| compound | quadrupole splitting [mm/s], measured |
|---|---|
| FeOOH (C2/m, akaganeite (β), first of two fitted doublets, for Fe, 298 K) | 0.55 |
| ZnS (F-43m, sphalerite, 1-5% Fe impurity, doublet, for Fe, 300 K) | 0.6 |
| EuBa2Fe0.03Cu2.97O7 (powder, doublet C, gamma ray perpendicular to aligned c axis, for Fe, 77 K) | 1.08 |
| KAu(CN)2Cl2 (liquid helium temperature, for Au) | 5.26 |
| Mn1.8Fe0.2Sb (from magnetically split spectrum, depends on spin direction, for Fe, 80 K) | 0.1 |
| Ti0.85Fe0.15O2 (P42/mnm, polycrystal, rutile, Fe3+ doublet, for Fe, 300 K) | 0.71 |
| Fe2O3 (R-3c, powder, hematite, size of negative shift in magnetic sextet, natural mineral, for Fe, 300 K) | 0.251 |
| Tb5Fe2B6 (Fe2 on R 3a site, for Fe, 80 K) | 0.76 |
| CsTeF5 (for Te, 80 K) | 5.85 |
| Fe3(PO4)2(H2O)8 (powder, vivianite, Fe3+ doublet, partially oxidised sample (54% Fe3+), for Fe, 298 K) | 0.607 |
| FeSi2 (β, first of two inequivalent Fe sites, for Fe, 298 K) | 0.42 |
| YCrO3 (dilute Fe probe, for Fe, 296 K) | 0.21 |
| FeTiO3 (ilmenite, Fe2+ doublet, natural ilmenite in titanomagnetite ore, for Fe) | 0.65 |
| Fe2O3 (powder, hematite, magnetically split sextet, airborne particles, for Fe) | 0.21 |
| FeOOH (lepidocrocite, for Fe, 4.2 K) | 0.04 |
| BaSnF4 (polycrystal, Sn(II) doublet, for Sn, 76 K) | 1.953 |